TlSbSe2 has a 0.82 eV band gap. Aluminum selenide's band gap is about 3.1 eV.